Laboratory data

Ca(BO2)2 (298 K) | measured | formation enthalpy -2030 kJ/mol
P (amorphous, relative to crystalline reference P, 298 K) | measured | formation enthalpy -7.5 kJ/mol
SiO2 (cristobalite, 298 K) | measured | formation enthalpy -906 kJ/mol
NiCl2 (298 K) | measured | formation enthalpy -316 kJ/mol
Sb2O3 (Pccn, valentinite (orthorhombic), 298 K) | measured | formation enthalpy -692 kJ/mol
SrB4O7 (orthorhombic, 298 K) | measured | formation enthalpy -3330 kJ/mol
CaAl2Si3O10(H2O)3 (scolecite, 298.15 K) | measured | formation enthalpy -6050 kJ/mol
Ag2ZnGeS4 (from equilibrium with GeS, GeS2 and ZnS, extrapolated from about 500 K, 298.15 K) | measured | formation enthalpy -449 kJ/mol
KO2 (tetragonal, 298 K) | measured | formation enthalpy -284 kJ/mol
CoO (amorphous, 298 K) | measured | formation enthalpy -211 kJ/mol
NaCN (298 K) | measured | formation enthalpy -90 kJ/mol
S (monoclinic, relative to orthorhombic S, 298.15 K) | measured | formation enthalpy 0.33 kJ/mol